Values from experiment

Ti2AlC | measured | linear thermal expansion coefficient 8.8 10⁻⁶/K
SiC (alpha, 323 K) | measured | linear thermal expansion coefficient 2.5 10⁻⁶/K
Cr0.88Mo0.12 (well-annealed alloy, provisional values, 1000 K) | measured | linear thermal expansion coefficient 11.2 10⁻⁶/K
BeF2 (amorphous, vitreous, 293 to 473 K) | measured | linear thermal expansion coefficient 6.8 10⁻⁶/K
CaO (293 to 2273 K) | measured | linear thermal expansion coefficient 16.29 10⁻⁶/K
LiCl | measured | linear thermal expansion coefficient 44 10⁻⁶/K
CrB (300 to 1300 K) | measured | linear thermal expansion coefficient 12.3 10⁻⁶/K
Dy (in the basal plane, 400 K) | measured | linear thermal expansion coefficient 6 10⁻⁶/K
NH4H2PO4 (along a, 298 K) | measured | linear thermal expansion coefficient 39 10⁻⁶/K
LaAlO3 (perovskite) | measured | linear thermal expansion coefficient 10 10⁻⁶/K
TiC (fcc) | measured | linear thermal expansion coefficient 7.74 10⁻⁶/K
Nd (polycrystal, α, 298 K) | measured | linear thermal expansion coefficient 9.6 10⁻⁶/K
Au (273 to 773 K) | measured | linear thermal expansion coefficient 15.24 10⁻⁶/K
C (Fd-3m, diamond, 298 to 1273 K) | measured | linear thermal expansion coefficient 3.53 10⁻⁶/K
MgAl2O4 (Fd-3m, spinel, 298 to 1073 K) | measured | linear thermal expansion coefficient 8.5 10⁻⁶/K
Cd (500 K) | measured | linear thermal expansion coefficient 38 10⁻⁶/K